Experimental results

compound & method & refractive index \\
\hline
Si (at 589 nm) & experiment & 3.969 \\
CdTe (at 10000 nm) & experiment & 2.676 \\
K2SeO4 (Pnma, at 589 nm, H1_6 type, middle principal value) & experiment & 1.539 \\
AlN (P63mc, wurtzite) & experiment & 2.15 \\
Si (at 600 nm, 300 K) & experiment & 3.9 \\
BeAl2O4 (at 750 nm, Cr-doped (alexandrite), along a) & experiment & 1.7367 \\
ZrO2 (film, average over 0.3-7 um) & experiment & 2.1 \\
BeAl2O4 (at 589 nm, chrysoberyl, natural gem, least principal value) & experiment & 1.746 \\
NH4H2PO4 (at 1000 nm, tetragonal, in the basal plane) & experiment & 1.5084 \\
MgF2 (at 150 nm, in the basal plane) & experiment & 1.48 \\
Ba0.25Sr0.75Nb2O6 (tetragonal (4mm), in the basal plane) & experiment & 2.31 \\
ZrSiO4 (at 589 nm, zircon, natural, Miask, along c) & experiment & 1.9931 \\
Te (at 4000 nm, in the basal plane, 298 K) & experiment & 4.929 \\
CaMoO4 (at 1083 nm, along c, 292.65 K) & experiment & 1.9503 \\
HfO2 (film, at 550 nm, reactive electron beam evaporated, substrate at 250 C, amorphous/crystalline) & experiment & 1.95 \\
SiO2 (amorphous, at 643.8 nm, fused silica, 291 K) & experiment & 1.4568 \\